Experimental results

Ba | experimental | heat of fusion 7.7 kJ/mol